In4Se3 and Tl2GeSe3 have gaps of 0.65 and 1.7 eV, respectively.